Experimental results

Pr0.66Er2.34Ge1.28S7 (hexagonal) | measured | unit cell a = 9.728 Å, c = 5.846 Å